According to lab measurements, Si (double donor, first donor level, substitutional site, for S) has a defect level below the conduction band of 0.3 eV. According to lab measurements, InP (film, electron trap, substitutional on In site, thermal emission activation energy, for Fe) has a defect level below the conduction band of 0.58 eV. In the laboratory, Al0.26Ga0.74N (oxygen-related shallow donor at the surface, for O) shows a defect level below the conduction band of 0.03 eV. According to lab measurements, Si (charge transition disputed, for vacancy-phosphorus pair (E-center)) has a defect level below the conduction band of 0.47 eV. In the laboratory, Ge (Fd-3m, diamond, donor, substitutional, approximate value, for As) shows a defect level below the conduction band of 0.01 eV. According to lab measurements, SiC (donor, approximate, for N) has a defect level below the conduction band of 0.08 eV. In the laboratory, Si (band of levels, after plastic deformation, for dislocation) shows a defect level below the conduction band of 0.67 eV. According to lab measurements, Si (donor, 0/+, interstitial, for Ti) has a defect level below the conduction band of 0.26 eV. In the laboratory, Ge (donor, for Sb, 300 K) shows a defect level below the conduction band of 0.0097 eV. According to lab measurements, CaF2 (2+ ground state, optical photoionization threshold, for Ho, 298 K) has a defect level below the conduction band of 1.75 eV. According to lab measurements, SnO2 (P42/mnm, rutile, donor, for H) has a defect level below the conduction band of 0.05 eV. In the laboratory, CdS (film, Cu+ state, approximate, tentative assignment, polycrystalline spray-pyrolysed film, for Cu) shows a defect level below the conduction band of 1.4 eV. In the laboratory, C (Fd-3m, diamond, donor, isolated substitutional, for N) shows a defect level below the conduction band of 1.7 eV. In the laboratory, Si (donor, for Mo) shows a defect level below the conduction band of 0.78 eV. In the laboratory, Si (neutron-irradiated n-type, annealed below 150 C, for vacancy-phosphorus pair (E-center)) shows a defect level below the conduction band of 0.42 eV. According to lab measurements, GaAs (film, substitutional Cr2+ acceptor state, approximate value, for Cr) has a defect level below the conduction band of 0.75 eV. According to lab measurements, Ge (donor, for Sb) has a defect level below the conduction band of 0.009 eV. In the laboratory, GaAs (shallow donor, low concentration, for S) shows a defect level below the conduction band of 0.006 eV. In the laboratory, Si (E260 level, for TiH3 complex) shows a defect level below the conduction band of 0.55 eV. According to lab measurements, Si (donor, for W) has a defect level below the conduction band of 0.78 eV. According to lab measurements, Si (n-type epitaxial, for phosphorus-vacancy pair) has a defect level below the conduction band of 0.46 eV. In the laboratory, Ge (second acceptor level (2-/-) of E centre, free energy of ionisation, for Sb-vacancy pair, 220 K) shows a defect level below the conduction band of 0.215 eV. In the laboratory, Si (for Pt) shows a defect level below the conduction band of 0.3 eV. In the laboratory, Si (donor, substitutional, ionisation energy, for P) shows a defect level below the conduction band of 0.044 eV.